[experimental] Si (at the melting point, 1685 K): thermal conductivity = 0.22 W/(cm K)
[experimental] CeO2 (ceramic, sintered, density 6.20 g/cm3, 320.3 K): thermal conductivity = 0.117 W/(cm K)
[experimental] AlAs (F-43m, zincblende): thermal conductivity = 0.7 W/(cm K)
[experimental] V (Im-3m, bcc, 298 K): thermal conductivity = 0.3 W/(cm K)
[experimental] W (1400 K): thermal conductivity = 1.11 W/(cm K)
[experimental] K (Im-3m, A2 (bcc), 293 K): thermal conductivity = 0.97 W/(cm K)
[experimental] Al2O3 (ceramic, 99% alumina ceramic, 293 K): thermal conductivity = 0.36 W/(cm K)
[experimental] Ti (high-purity specimen, 100 K): thermal conductivity = 0.305 W/(cm K)
[experimental] C (Fd-3m, diamond, type I, maximum, 83 K): thermal conductivity = 24 W/(cm K)
[experimental] Fe (high-purity, 1000 K): thermal conductivity = 0.323 W/(cm K)
[experimental] HgTe (lattice part, 300 K): thermal conductivity = 0.019 W/(cm K)
[experimental] ZrSiO4 (zircon, natural crystal with some impurity, in the basal plane, 414.2 K): thermal conductivity = 0.0418 W/(cm K)
[experimental] Ag (194 K): thermal conductivity = 4.2 W/(cm K)
[experimental] U (573 K): thermal conductivity = 0.32 W/(cm K)
[experimental] Cr (at least 99.9% pure, 14 K): thermal conductivity = 5.04 W/(cm K)
[experimental] Ta (1817 K): thermal conductivity = 0.6172 W/(cm K)
[experimental] TaN (948.2 K): thermal conductivity = 0.0956 W/(cm K)
[experimental] Ca5(PO4)3F (fluorapatite, Nd-doped, 2 mol% of Ca replaced, along c): thermal conductivity = 0.02 W/(cm K)
[experimental] CdTe (solid at the melting point, 1365 K): thermal conductivity = 0.01 W/(cm K)
[experimental] Al2O3 (polycrystal, 298.2 K): thermal conductivity = 0.363 W/(cm K)
[experimental] Ti (at least 99.9% pure, 6 K): thermal conductivity = 0.0863 W/(cm K)
[experimental] C (diamond, 300 K): thermal conductivity = 21.9 W/(cm K)
[experimental] W (purity at least 99.9%, 18 K): thermal conductivity = 40 W/(cm K)
[experimental] AlSb (300 K): thermal conductivity = 0.57 W/(cm K)